Measured properties

BaB2O4 by measurement -> band gap 6.2 eV
CuBr (F-43m, sphalerite, direct, 300 K) by measurement -> band gap 2.94 eV